Researchers measured Sr2Fe1.5Cr0.5O5 (Pm-3m, cubic, disordered oxygen vacancies, G-type) and found that its magnetic order is antiferromagnetic. Researchers measured Pr2CuO4 (T') and found that its magnetic order is antiferromagnetic. Researchers measured Cr2F5 and found that its magnetic order is antiferromagnetic. Researchers measured ScFe6Ge6 and found that its magnetic order is antiferromagnetic. When Bi8Ti3Fe4O24 (Aurivillius, at low temperatures; weak ferromagnetism at room temperature) is measured, the magnetic order is antiferromagnetic. When GdRuSi is measured, the magnetic order is ferromagnetic. When Ba2Mg2Fe28O46 (X-type hexaferrite) is measured, the magnetic order is ferrimagnetic. When ErP (ferromagnetic {111} sheets, alternately aligned) is measured, the magnetic order is antiferromagnetic.